Laboratory data

In the laboratory, ZrB2 (P6/mmm, hexagonal) shows an elastic constant C12 of 57 GPa.
According to lab measurements, KCl (298 K) has an elastic constant C12 of 7.11 GPa.
In the laboratory, FeO (wüstite) shows an elastic constant C12 of 121 GPa.
According to lab measurements, Fe (Im-3m, bcc) has an elastic constant C12 of 138.1 GPa.